Values from experiment

Cu0.879Au0.121 (273 K) was studied experimentally, and its resistivity equals 7.12 μΩ cm. As measured, Ta (400 K) is found to have a resistivity of 18.21 μΩ cm. As measured, CoSi2 (film, co-sputtered thin film, 298 K) is found to have a resistivity of 25 μΩ cm. As measured, Na (residual resistivity subtracted, 100 K) is found to have a resistivity of 1.2 μΩ cm. Cu0.935Ni0.065 (formula converted from nominal weight percent) was studied experimentally, and its resistivity equals 9.93 μΩ cm. Cu0.979Ge0.021 was studied experimentally, and its resistivity equals 9.2 μΩ cm. TlMo6O17 (along a*, 300 K) was studied experimentally, and its resistivity equals 620 μΩ cm. As measured, TiN (δ, cubic) is found to have a resistivity of 25 μΩ cm. Al (solid at melting point, 933.2 K) was studied experimentally, and its resistivity equals 10.95 μΩ cm. As measured, Ga (along a, 293 K) is found to have a resistivity of 17.4 μΩ cm. As measured, Al (conductivity, 99% pure, 273 K) is found to have a resistivity of 2.56 μΩ cm. Al (773 K) was studied experimentally, and its resistivity equals 8.7 μΩ cm.